Measured properties

Measurements on Pb0.92La0.08(Zr0.4Ti0.6)0.98O3 (ceramic, effective transverse coefficient r_c, poled to saturation remanence) yield a Pockels coefficient of 102 pm/V. Measurements on CdSe (at 3391.3 nm, hexagonal, 6mm, r33, clamped, 298 K) yield a Pockels coefficient of 4.3 pm/V. By experiment, one obtains for NaNO2 (at 546 nm, r51) a Pockels coefficient of -1.9 pm/V. By experiment, one obtains for LiTaO3 (R3c, at 633 nm, r13) a Pockels coefficient of 8 pm/V. By experiment, one obtains for GaAs (at 1020 nm, unclamped) a Pockels coefficient of 1.2 pm/V. By experiment, one obtains for CuCl (at 10600 nm, cubic, r41, low frequency (unclamped)) a Pockels coefficient of 3.2 pm/V. Measurements on CsH2AsO4 (at 700 nm, r63, unclamped) yield a Pockels coefficient of 19.1 pm/V. By experiment, one obtains for BaTiO3 (r51) a Pockels coefficient of 820 pm/V.